Experimental results

composition	activation energy of diffusion (measured) [eV]
PbSe (1e+18 carriers per cm³, for Cu)	0.31
NaBr (Fm-3m, NaCl type, for Br, 923 to 1023 K)	1.7